{"formula": "Fe2O3 (R-3c, at 589 nm, hematite, greatest principal value)", "source": "experimental", "refractive index": 3.2}
{"formula": "BaMg(CO3)2 (R32, powder, at 589 nm, norsethite, first of two ordinary indices reported, in the basal plane)", "source": "experimental", "refractive index": 1.7}
{"formula": "CoCe(NO3)6(H2O)8 (at 589 nm, greatest principal value)", "source": "experimental", "refractive index": 1.6}
{"formula": "NiO (Fm-3m, at 671 nm, bunsenite)", "source": "experimental", "refractive index": 2.4}
{"formula": "LiNbO3 (at 632.8 nm, lithium-rich, in the basal plane, 293 K)", "source": "experimental", "refractive index": 2.3}
{"formula": "Al(OH)3 (mean index)", "source": "experimental", "refractive index": 1.6}
{"formula": "NaAlSi3O8 (amorphous, at 589 nm, albite-composition glass)", "source": "experimental", "refractive index": 1.5}
{"formula": "FeSO4(H2O)7 (at 589 nm, middle principal value)", "source": "experimental", "refractive index": 1.5}
{"formula": "FeAsO4(H2O)3.5 (at 589 nm, kankite)", "source": "experimental", "refractive index": 1.7}
{"formula": "K4CaV10O28(H2O)12 (at 589 nm, greatest principal value)", "source": "experimental", "refractive index": 1.9}
{"formula": "MgO (polycrystal, at 500 nm)", "source": "experimental", "refractive index": 1.7}
{"formula": "Se (trigonal, zero-frequency limit, electronic part only, in the basal plane, 298 K)", "source": "experimental", "refractive index": 2.6}